Reported measurements

Experiments find that SnO2 (amorphous, film, post-annealed in air up to 300 C) has an electron mobility of 22 cm²/(V s).
Experiments find that HgIn2Te4 (I-42m, defect stannite, rough value, 298 K) has an electron mobility of 200 cm²/(V s).
Experiment gives InAs (film, MOCVD film on GaAs, average of bulk and surface conduction, Hall, 50 K) an electron mobility of 120000 cm²/(V s).
Experiment gives Ga0.69In0.31As (Fe-doped bulk crystal, Hall) an electron mobility of 2395 cm²/(V s).
Experiments find that CdTe (film, epitaxial layer, highest reported, low temperature) has an electron mobility of 6600 cm²/(V s).
Experiment gives In2O3 (film, 7e+20 carriers per cm³, Sn-doped (ITO), sputtered, Hall) an electron mobility of 24.5 cm²/(V s).
Experiments find that FeSi2 (film, β, maximum, film made by multilayer technique, 50 K) has an electron mobility of 6900 cm²/(V s).
Experiments find that GaAs (F-43m, 2e+15 carriers per cm³, zincblende, n-type, low-resistivity, 300 K) has an electron mobility of 8000 cm²/(V s).
Experiment gives Zn0.5Mg0.5Ga2O4 (spinel, n-type, melt-grown, maximum value, Hall, 298 K) an electron mobility of 10 cm²/(V s).
Experiments find that In0.53Ga0.47As (F-43m, zinc blende, 77 K) has an electron mobility of 100000 cm²/(V s).
Experiment gives PbS (3.7e+18 carriers per cm³, n-type, 300 K) an electron mobility of 614 cm²/(V s).
Experiment gives Ga0.71In0.29P (1.7e+16 carriers per cm³, n-type, S-doped, Hall, 300 K) an electron mobility of 300 cm²/(V s).
Experiment gives SiC (P63mc, film, 5.6e+16 carriers per cm³, 6H, n-type, N-doped epilayer, Hall) an electron mobility of 302 cm²/(V s).
Experiment gives Si (film, 5.8e+20 carriers per cm³, phosphorus-doped polycrystalline PECVD film, Hall) an electron mobility of 11.35 cm²/(V s).
Experiments find that SiC (6H, Hall, 500 K) has an electron mobility of 70 cm²/(V s).
Experiments find that ZnO (film, 1.4e+21 carriers per cm³, Al-doped, 2 wt%, vacuum annealed at 500 C) has an electron mobility of 16.5 cm²/(V s).
Experiments find that Mg2Si0.5Sn0.5 (1.9e+20 carriers per cm³, n-type, Sb-doped (y = 0.01), 298 K) has an electron mobility of 47.5 cm²/(V s).
Experiment gives InSb (1e+15 carriers per cm³, n-type, nominal carrier density, 77 K) an electron mobility of 350000 cm²/(V s).
Experiments find that GaAs (intrinsic, drift, 300 K) has an electron mobility of 8600 cm²/(V s).
Experiment gives AgInSe2 (I-42d, 5e+17 carriers per cm³, chalcopyrite, n-type, annealed under minimum S or Se pressure, 298 K) an electron mobility of 600 cm²/(V s).
Experiment gives GaAs (intrinsic, low impurity concentration, 300 K) an electron mobility of 8500 cm²/(V s).
Experiments find that GaN (β, 300 K) has an electron mobility of 760 cm²/(V s).
Experiment gives ZnO (film, 3.2e+17 carriers per cm³, n-type, c-axis-oriented epitaxial film on sapphire, in the basal plane, Hall, 300 K) an electron mobility of 8.71 cm²/(V s).
Experiments find that CdTe (purest material available, drift, 300 K) has an electron mobility of 1050 cm²/(V s).
Experiment gives BP (F-43m, zincblende) an electron mobility of 120 cm²/(V s).
Experiment gives GaAs (zincblende, 300 K) an electron mobility of 8600 cm²/(V s).
Experiments find that PbTe (maximum value, Hall, 77 K) has an electron mobility of 31600 cm²/(V s).
Experiment gives InP (n-type, Si-implanted layer, 1.8e17 cm-3 Si, annealed, compensated by Fe, third ingot, Hall, 300 K) an electron mobility of 2500 cm²/(V s).
Experiment gives InAs (7e+16 carriers per cm³, n-type, Hall constant -100 cm3/As, 298 K) an electron mobility of 24000 cm²/(V s).
Experiment gives HgS (F-43m, zinc blende, Hall, 300 K) an electron mobility of 23 cm²/(V s).
Experiments find that ZnO (film, 2.1e+18 carriers per cm³, n-type, PLD film on sapphire, deposited at 700 C, in the basal plane, Hall, 300 K) has an electron mobility of 18.5 cm²/(V s).
Experiments find that C (diamond, purest material, drift, 300 K) has an electron mobility of 1800 cm²/(V s).